| formula | unit cell, experimental |
|---|---|
| Sr(In0.5Re0.5)O3 (perovskite, (NH4)3FeF6 type) | a = 8.071 Å |
| Mg(MnO4)2(H2O)6 (H4_11 type) | a = 15.69 Å, c = 5.27 Å |
| Mg3B7O13Cl (boracite, orthorhombic) | a = 8.54 Å, b = 8.54 Å, c = 12.1 Å |
| Ca4Al6O12(SO4) (orthorhombic) | a = 27.5 Å, c = 12.966 Å |
| GeSe0.65Te0.35 (hexagonal, 667 K) | a = 3.861 Å, c = 15.84 Å |
| Tc (cph) | a = 2.74 Å |
| Ca2Gd8Si6O26 (apatite) | a = 9.39 Å, c = 6.87 Å |
| BiB3O6 | b = 4.995 Å |
| KCuF3 (I4/mcm, tetragonal polytype, I4/mcm, perovskite subcell) | a = 4.141 Å |
| ZnGeP2 | c = 10.715 Å |
| KBi3S5 | a = 17.013 Å, b = 4.076 Å, c = 17.365 Å |
| PtS2 (P-3m1, CdI2 type (C6)) | a = 3.55 Å, c = 5.03 Å |
| SrMnO3 (4H layered hexagonal) | a = 5.443 Å, c = 9.07 Å |
| Cu3FeS4 (idaite, hexagonal) | a = 3.9 Å, c = 16.95 Å |
| H8.5Cs4.5Al13Si83O192 (Im-3m, powder, zeolite ZK-5, deuterated, sample DZK500) | a = 18.633 Å |
| LiI (fcc, 298 K) | a = 6.012 Å |
| Er3Cu4Si4 (powder, Gd3Cu4Ge4 type, 298 K) | a = 13.56 Å, b = 6.498 Å, c = 4.089 Å |
| Tm (P63/mmc, hcp, 298 K) | a = 3.54 Å, c = 5.55 Å |
| Mg2Pr (Fd-3m, Cu2Mg type) | a = 8.696 Å |
| K6Sn4(SO4)6Br2 (P63, apatite) | c = 7.67 Å |
| Zn3(AsO3)2 (reinerite) | a = 6.092 Å, b = 14.407 Å, c = 7.811 Å |
| Mn3.404Zn0.596N0.851 (powder, perovskite type) | a = 3.878 Å |
| CuO (powder, calcined at 400 °C, 63 nm crystallites) | a = 4.682 Å, b = 3.424 Å, c = 5.114 Å |
| Ti20.78V73.31Fe4.71Zr1.2 (Im-3m, bcc, main phase of as-cast two-phase alloy, composition by EDS) | a = 3.079 Å |